| composition | bond length [Å], measured |
|---|---|
| Mg2Si2O6 (Pbca, orthopyroxene, shortest M2-O bond (O2B), for Mg-O) | 1.992 |
| NbN (Fm-3m, rocksalt, for Nb-N) | 2.21 |
| BaSO4 (for S-O, 1283 K) | 1.448 |
| Na3B3O6 (shorter of two B-O distances in B3O6 ring ion, for B-O) | 1.28 |
| Sb2Se3 (three short bonds, first Sb site, for Sb-Se) | 2.674 |
| Ca2P2O7 (α, average, bridging O, for P-O) | 1.6 |
| Y3Al5O12 (Al(2) site, for Al-O) | 1.761 |
| AlF3 (rhombohedral, for Al-F) | 1.79 |